| composition | density [g/cm³], measured |
|---|---|
| SiO2 (α-quartz, given as specific gravity, 298 K) | 2.65 |